Laboratory data

Fe0.92O (wüstite, 298 K) by measurement -> elastic constant C12 149.3 GPa
Fe (bcc) by measurement -> elastic constant C12 135 GPa
Al2SiO5 (sillimanite) by measurement -> elastic constant C12 94.7 GPa
MgAl2O4 (spinel, 298 K) by measurement -> elastic constant C12 153 GPa
Gd by measurement -> elastic constant C12 25.6 GPa
NaCl by measurement -> elastic constant C12 12.69 GPa
Fe2SiO4 (fayalite (olivine), 298 K) by measurement -> elastic constant C12 94 GPa
Cu3Au (fcc, ordered) by measurement -> elastic constant C12 138.3 GPa
BaF2 (cubic) by measurement -> elastic constant C12 40.3 GPa
KCl (298 K) by measurement -> elastic constant C12 6.8 GPa
CaO (300 K) by measurement -> elastic constant C12 57.67 GPa
Sn (alpha) by measurement -> elastic constant C12 29 GPa